Reported measurements

Na (ideally pure, 200 K) | lab-measured | resistivity 2.88 μΩ cm
Cu (given as electrical conductivity, 293 K) | lab-measured | resistivity 1.69 μΩ cm
Zn (commercial zinc, about 0.1% Pb, 293 K) | lab-measured | resistivity 6.1 μΩ cm
Ni0.488Fe0.512 (50 wt% Ni) | lab-measured | resistivity 45 μΩ cm
TiN (film, sputter deposited, approximate value) | lab-measured | resistivity 20 μΩ cm
NiB (298 K) | lab-measured | resistivity 50 μΩ cm
Pt0.8Ir0.2 (annealed at 1000 C, 273 K) | lab-measured | resistivity 29.5 μΩ cm
Na (given as conductivity, 273 K) | lab-measured | resistivity 4.27 μΩ cm
Cu (hard drawn, 293 K) | lab-measured | resistivity 1.79 μΩ cm
Cu0.2836Ni0.7164 (293 K) | lab-measured | resistivity 41.79 μΩ cm
Pd (conductivity, very pure, 371.7 K) | lab-measured | resistivity 13.8 μΩ cm
Lu (293 K) | lab-measured | resistivity 58 μΩ cm